Experimental results

Measurements on Ca2Mg5Si8O22(OH)2 (at 589 nm, tremolite) yield a birefringence of 0.02.
Measurements on CaMgSiO4 (monticellite) yield a birefringence of 0.016.
Measurements on Mg(OH)2 (brucite) yield a birefringence of 0.021.
Measurements on Na8Sn5O2S12(H2O)32 (at 589 nm) yield a birefringence of 0.024.
Measurements on KLiSO4 (P63, at 546.1 nm, II) yield a birefringence of 0.0006.
By experiment, one obtains for NaAlSi2O6 (at 589 nm, jadeite) a birefringence of 0.01.
Measurements on KMg3(Si3AlO10)(OH)2 (phlogopite) yield a birefringence of 0.03.
By experiment, one obtains for KCa4Si8O20F(H2O)8 (at 589 nm, apophyllite, uniaxial positive) a birefringence of 0.002.
Measurements on Ca2Mg5Si8O22(OH)2 (C2/m, at 589 nm, tremolite) yield a birefringence of 0.026.
By experiment, one obtains for KAlSi3O8 (at 589 nm, amazonite (triclinic feldspar)) a birefringence of 0.008.
Measurements on SiO2 (C2221, at 589 nm, α-tridymite) yield a birefringence of 0.003.
By experiment, one obtains for SiO2 (quartz, approximate) a birefringence of 0.009.